- C (diamond, 273 to 373 K): thermal conductivity (experimental) 1590 W/(m K)
- BaSO4 (barite, along c, 298 K): thermal conductivity (experimental) 1.5 W/(m K)
- Co (200 K): thermal conductivity (experimental) 120 W/(m K)
- SiC (ceramic, α, sintered with 0.4 wt% B and 0.5 wt% C, 1.9% porosity, 1773 K): thermal conductivity (experimental) 26 W/(m K)
- Mg: thermal conductivity (experimental) 146 W/(m K)
- V2AlC (211 MAX phase, lattice part, 298 K): thermal conductivity (experimental) 19 W/(m K)
- Zn0.97Ni0.03O (precipitation synthesis, 973 K): thermal conductivity (experimental) 8 W/(m K)
- TiN0.83 (1273 K): thermal conductivity (experimental) 25 W/(m K)
- Fe (pure iron, 298 K): thermal conductivity (experimental) 75 W/(m K)
- TiO2 (P42/mnm, rutile, along c, 289 K): thermal conductivity (experimental) 12 W/(m K)
- Ge0.86Sn0.14 (film, CVD-grown epitaxial layer): thermal conductivity (experimental) 4 W/(m K)
- FeSi2 (polycrystal, β, nanograined, ball-milled and hot-pressed, 298 K): thermal conductivity (experimental) 4.5 W/(m K)
- SrMoO4 (tetragonal, along a, 300 K): thermal conductivity (experimental) 4 W/(m K)
- Be3Al2Si6O18 (beryl, natural mineral, 273 K): thermal conductivity (experimental) 8.4 W/(m K)
- BiCuSeO (polycrystal, lattice part, undoped, 298 K): thermal conductivity (experimental) 0.6 W/(m K)
- Ni (typical value, 298 K): thermal conductivity (experimental) 92 W/(m K)
- BAs (F-43m, zincblende, nearly defect-free, 298 K): thermal conductivity (experimental) 1300 W/(m K)
- PbTe (lattice part, approximate, 298 K): thermal conductivity (experimental) 2.2 W/(m K)
- Ni (1200 K): thermal conductivity (experimental) 76 W/(m K)
- Ni: thermal conductivity (experimental) 90 W/(m K)
- Al2O3 (R-3c, ceramic, α (corundum), 99.9% pure, 373 K): thermal conductivity (experimental) 28 W/(m K)
- LiYb0.05Y0.95F4 (along c, 101 K): thermal conductivity (experimental) 14 W/(m K)
- Fe (873 K): thermal conductivity (experimental) 40 W/(m K)
- LiIO3 (α, hexagonal, along c): thermal conductivity (experimental) 0.65 W/(m K)